By experiment, one obtains for U (α, adiabatic, 298 K) an elastic constant C23 of 107.6 GPa.